Reported measurements

La2Ba2Cu2Sn2O11 (in-plane, approximate, for Cu-O) by measurement -> bond length 2.01 Å
Ca2P2O7 (P41, β, mean over nine-coordinated metal site, metastable phase, for Ca-O, 298 K) by measurement -> bond length 2.57 Å
AgI (ZnS type (4:4 coordination), for Ag-I) by measurement -> bond length 2.8 Å
Mn2P2O7 (C2/m, thortveitite type, mean over six-coordinated metal site, for Mn-O, 298 K) by measurement -> bond length 2.2 Å
Zn5(OH)8(NO3)2(H2O)2 (C2/m, octahedral Zn(2)-OH, two bonds, for Zn-O) by measurement -> bond length 2.118 Å
RuO2 (shortest metal-metal distance, not the Ru-O bond, for Ru-Ru) by measurement -> bond length 3.107 Å
YSF (P63/mmc, hexagonal β, Y(2)-S, for Y-S) by measurement -> bond length 2.75 Å
OsAs2 (loellingite, for As-As, 298 K) by measurement -> bond length 2.469 Å
Y0.8Pr0.2Ba2Cu3O7 (orthorhombic, Ba-O(3) bond, for Ba-O) by measurement -> bond length 2.9633 Å
YBa2Cu3O7 (O(3)-Y distance, E parallel to a, for Y-O, 90 K) by measurement -> bond length 2.36 Å
GeSe (β, distorted black phosphorus type, two equal shortest bonds, third is slightly longer, for Ge-Se) by measurement -> bond length 2.564 Å
Cs2MnCl4(H2O)2 (P-1, chlorine ligand, for Mn-Cl) by measurement -> bond length 2.54 Å